Reported measurements

LiCl by measurement -> Schottky defect formation energy 210 kJ/mol
LiF (Fm-3m, sodium chloride structure) by measurement -> Schottky defect formation energy 225.2 kJ/mol
NaCl (approximate value, per cation-anion vacancy pair) by measurement -> Schottky defect formation energy 220 kJ/mol